LiLa3SnS7
Energy gap: 2.4 eV

CdS (wurtzite)
Energy gap: 2.42 eV